Reported measurements

## Re (P63/mmc, A3 (hcp), enthalpy of sublimation at 298 K, 298 K)
Lab-measured results
cohesive energy: 774.9 kJ/mol

## Ne (Fm-3m, fcc, extrapolated to 0 K and zero pressure, 0 K)
Lab-measured results
cohesive energy: 1.88 kJ/mol

## Re (enthalpy of atomisation at 298 K, from standard state, 298 K)
Lab-measured results
cohesive energy: 774 kJ/mol

## Mo (standard enthalpy of vaporization to monatomic gas at 298 K, 298 K)
Lab-measured results
cohesive energy: 659 kJ/mol

## MnO2 (298 K)
Lab-measured results
cohesive energy: 1299.1 kJ/mol

## C (formation enthalpy of monatomic gas, from the standard state)
Lab-measured results
cohesive energy: 716.7 kJ/mol

## W (standard enthalpy of atomization)
Lab-measured results
cohesive energy: 860 kJ/mol

## B (atomisation enthalpy at 298 K, 298 K)
Lab-measured results
cohesive energy: 582 kJ/mol

## Ge (standard enthalpy of atomisation, 298 K)
Lab-measured results
cohesive energy: 375 kJ/mol

## Bi (trigonal)
Lab-measured results
cohesive energy: 207.67 kJ/mol

## Yb (heat of sublimation)
Lab-measured results
cohesive energy: 159.8 kJ/mol

## Ac (atomisation enthalpy at 298 K, 298 K)
Lab-measured results
cohesive energy: 406 kJ/mol

## Cd (atomisation enthalpy)
Lab-measured results
cohesive energy: 112 kJ/mol

## MgO (atomization enthalpy from thermochemical formation enthalpies)
Lab-measured results
cohesive energy: 997.8 kJ/mol

## Sn (white tin, standard enthalpy of atomisation, 298 K)
Lab-measured results
cohesive energy: 302.1 kJ/mol

## Pt (enthalpy of atomization at 25 C, 298 K)
Lab-measured results
cohesive energy: 565 kJ/mol